Measured properties

composition & method & isomer shift [mm/s] \\
\hline
ZnFeF5(H2O)2 (Fe3+ site, relative to metallic iron at RT, for Fe, 77 K) & experiment & 0.532 \\
Fe0.33V2O5 (against Fe metal, for Fe, 78 K) & experiment & 0.329 \\